Measured properties

| composition | formation enthalpy [kcal/mol], experimental |
|---|---|
| AlAs (298 K) | -27.8 |
| PbCO3 (Pnma, cerussite, 298 K) | -167.6 |
| CdF2 | -172.5 |
| FeCr2O4 (Fd-3m, spinel, 298 K) | -342 |
| Sr3Al2O6 (298 K) | -844.79 |
| FeSi (298 K) | -17.6 |
| Zn2TiO4 (298 K) | -393.1 |
| K2B4O7 (polycrystal, 298 K) | -796.9 |
| Na4SiO4 (298 K) | -490.3 |
| Ta2C (298 K) | -48.5 |
| KBrO3 (298 K) | -86 |
| NaNO3 (291 K) | -111.72 |
| Mg2Al4Si5O18 (cordierite, 298 K) | -2177.8 |
| UO3 (α, 298 K) | -294 |
| PbS (298 K) | -23.5 |
| CsClO4 (orthorhombic, 298 K) | -103.86 |